Experimental results

When Sn (I41/amd, β, along c, 293 K) is measured, the resistivity is 14.3 μΩ cm.

Researchers measured TiC (ceramic, sample density 4.77 g/cm3, 19.3 wt% C, 959 K) and found that its resistivity is 92.8 μΩ cm.

Researchers measured Ag (electrical conductivity, pure silver) and found that its resistivity is 1.63 μΩ cm.

When W0.901Re0.099 (powder-metallurgy alloy, composition converted from 10 wt% Re, 2000 K) is measured, the resistivity is 67.4 μΩ cm.

Researchers measured CoSi2 (film, formed by reacting metal on polysilicon) and found that its resistivity is 19 μΩ cm.

When Au (ideal (phonon) part, residual subtracted, 185 K) is measured, the resistivity is 1.32 μΩ cm.

Researchers measured TiSi2 (film, as-deposited CVD polycrystalline film, lowest value, TiSi2 predominant phase) and found that its resistivity is 22 μΩ cm.

Researchers measured Pd (273 K) and found that its resistivity is 9.74 μΩ cm.

When Cu (polycrystal, conductivity, soft-annealed electrolytic copper, 293 K) is measured, the resistivity is 1.75 μΩ cm.

When Ag0.4Pd0.6 is measured, the resistivity is 43 μΩ cm.

When Mo0.819Re0.181 (1173 K) is measured, the resistivity is 48.5 μΩ cm.

Researchers measured Y (ideal, residual resistivity subtracted, 295 K) and found that its resistivity is 58.5 μΩ cm.

Researchers measured Mg (polycrystal, 400 K) and found that its resistivity is 6.18 μΩ cm.

When Fe is measured, the resistivity is 9.65 μΩ cm.

When Co (473 K) is measured, the resistivity is 13.88 μΩ cm.

When Cu (approximate conductivity, standard annealed, 293 K) is measured, the resistivity is 1.72 μΩ cm.

When Fe (commercially pure, 99.8% Fe) is measured, the resistivity is 10 μΩ cm.

Researchers measured Cd (electrical conductivity, 293 K) and found that its resistivity is 7.052 μΩ cm.

When WC (hexagonal) is measured, the resistivity is 12 μΩ cm.

Researchers measured Al (given as conductivity, 298 K) and found that its resistivity is 2.63 μΩ cm.

Researchers measured Ni (298 K) and found that its resistivity is 6.844 μΩ cm.

Researchers measured Ta (Im-3m, bcc, 1000 K) and found that its resistivity is 45 μΩ cm.

When Au0.1526Pd0.8474 (273 K) is measured, the resistivity is 18.86 μΩ cm.

When Fe (commercial-purity iron) is measured, the resistivity is 10 μΩ cm.

Researchers measured Pt0.677Rh0.241Ru0.082 (alloy wire, composition converted from percent taken as weight, 293 K) and found that its resistivity is 31 μΩ cm.

When TiB2 (298 K) is measured, the resistivity is 5.88 μΩ cm.

Researchers measured Gd (polycrystal, 273.2 K) and found that its resistivity is 126 μΩ cm.

Researchers measured W (commercially pure metal, 293 K) and found that its resistivity is 5.4 μΩ cm.

Researchers measured Na (293 K) and found that its resistivity is 4.6 μΩ cm.

When Ta (273 K) is measured, the resistivity is 13.9 μΩ cm.

Researchers measured Al (A5L conductor grade, 333.15 K) and found that its resistivity is 3.28 μΩ cm.

Researchers measured Pt0.826Rh0.174 (293 K) and found that its resistivity is 19.3 μΩ cm.